The energy gap of RuP₄ is 0.38 eV.

NiPS₃ is a semiconductor whose energy gap is 1.6 eV.